Reported measurements

composition & method & unit cell \\
\hline
MgSn(OH)6 (Pn-3, schoenfliesite) & experiment & a = 7.759 Å \\
CuHo3SiS7 (hexagonal) & experiment & a = 9.814 Å \\
Ho0.75Pr0.25Al2 & experiment & a = 7.88 Å \\
Mg2Al(OH)6(CO3)0.5(H2O)1.5 (R-3m, hydrotalcite) & experiment & a = 3.046 Å, c = 22.772 Å \\